## Fe (α, for H, 342 to 619 K)
Experimental results
diffusion prefactor D0: 0.001 cm²/s

## Co0.58Al0.42 (Pm-3m, B2, for Co, 1273 to 1573 K)
Experimental results
diffusion prefactor D0: 184 cm²/s

## Ag (approximate value, for Ag)
Experimental results
diffusion prefactor D0: 0.12 cm²/s

## Si (concentration dependence neglected, for As, 1373 to 1623 K)
Experimental results
diffusion prefactor D0: 69 cm²/s

## Be (for Cu, along a, 973 to 1273 K)
Experimental results
diffusion prefactor D0: 0.35 cm²/s

## Si (intrinsic, inert-ambient term, for P)
Experimental results
diffusion prefactor D0: 3.6 cm²/s

## Mg2SiO4 (olivine, for Co, 1423 to 1673 K)
Experimental results
diffusion prefactor D0: 0.28 cm²/s

## Ag0.834In0.166 (for In, 773 to 1173 K)
Experimental results
diffusion prefactor D0: 0.57 cm²/s

## Cr0.0202Fe0.9798 (polycrystal, fcc, for Ni)
Experimental results
diffusion prefactor D0: 0.36 cm²/s

## KAlSi3O8 (orthoclase, for Ar)
Experimental results
diffusion prefactor D0: 0.037 cm²/s

## Fe0.8478Cr0.1522 (polycrystal, α, ferromagnetic, for Fe, 868 to 950 K)
Experimental results
diffusion prefactor D0: 1.2 cm²/s

## UN (Fm-3m, polycrystal, rock-salt, nitrogen-deficient UN(1-δ), for U, 1373 to 1873 K)
Experimental results
diffusion prefactor D0: 3.2e-07 cm²/s